Values from experiment

In the laboratory, BaF2 (P63/mmc, Ni2In type) shows a bulk modulus of 67 GPa.
According to lab measurements, NaBrO3 (cubic, from single-crystal elastic constants, 293 K) has a bulk modulus of 30.8 GPa.
According to lab measurements, Ti2InC (MAX phase) has a bulk modulus of 148 GPa.
In the laboratory, Cu (polycrystal, ordinary laboratory material) shows a bulk modulus of 143 GPa.
In the laboratory, YBa2Cu3O7 (oxygen-deficient O7-δ) shows a bulk modulus of 103 GPa.
In the laboratory, LiCl shows a bulk modulus of 29.7 GPa.
According to lab measurements, KMgF3 (Pm-3m, cubic perovskite, adiabatic) has a bulk modulus of 75 GPa.
In the laboratory, NaBr (Fm-3m, rock salt, adiabatic, from single-crystal constants, 300 K) shows a bulk modulus of 20.7 GPa.
According to lab measurements, Mg0.95Si0.95Al0.1O3 (perovskite, K' fixed at 4, extrapolated from 17-23 GPa data) has a bulk modulus of 257 GPa.
According to lab measurements, CdTe (F-43m, zincblende) has a bulk modulus of 42.4 GPa.
According to lab measurements, MnO (Fm-3m, rocksalt (B1), K' fixed at 4) has a bulk modulus of 148 GPa.
In the laboratory, SrO (Fm-3m, rock salt, isothermal, 298 K) shows a bulk modulus of 86.16 GPa.
According to lab measurements, NaBr has a bulk modulus of 19.5 GPa.
According to lab measurements, Na3As (β) has a bulk modulus of 35.4 GPa.
According to lab measurements, Mn3O4 (powder, hausmannite, isothermal, pressure derivative assumed 4) has a bulk modulus of 137 GPa.
According to lab measurements, FeO (wüstite, adiabatic, nonstoichiometric oxide) has a bulk modulus of 157 GPa.